Some typical values of the bandgap are 1.7 eV for Tl2GeSe3, 2.2 eV for RbSmGeSe4, 2.52 eV for Cd4GeS6 and 2.8 eV for AgGaGeS4.